For TlInGe2Se6, E_g = 2.38 eV. AgGaGeS4 has a 2.8 eV band gap.